Ga3Zr5 is metallic, so its energy gap is 0 eV. Ru2Zr is a metallic conductor, and has no energy gap. What is the energy gap of zirconium dodecaboride (ZrB12)? It has none, as it is a metal. What is the energy gap of Sb2Zr3? It has none, as it is a metal. Zirconium tungstate has a 4.0 eV energy gap. The conduction band of Zr3N4 (I-43d) lies approximately 1.6 eV above its valence band.